- Au (Fm-3m, fcc, 293 K): heat capacity (measured) 6.065 cal/(mol K)
- AgI (298 K): heat capacity (measured) 13.01 cal/(mol K)
- ZnSO4(H2O) (298 K): heat capacity (measured) 34.7 cal/(mol K)
- Ca3P2 (298.15 K): heat capacity (measured) 27.8 cal/(mol K)
- ZrC0.96 (298.15 K): heat capacity (measured) 9.02 cal/(mol K)
- Zr (300 K): heat capacity (measured) 6.066 cal/(mol K)
- OsO2 (298 K): heat capacity (measured) 13.646 cal/(mol K)
- PbB2O4 (288 to 371 K): heat capacity (measured) 26.5 cal/(mol K)
- Ir (293 K): heat capacity (measured) 5.89 cal/(mol K)
- Fe (constant pressure, 293 K): heat capacity (measured) 6 cal/(mol K)
- Ge (Fd-3m, diamond, 300 K): heat capacity (measured) 5.47 cal/(mol K)
- Mg(NO3)2 (298 K): heat capacity (measured) 33.94 cal/(mol K)